Reported measurements

Experiments find that BaTiO3 has a breakdown field of 0.12 MV/cm.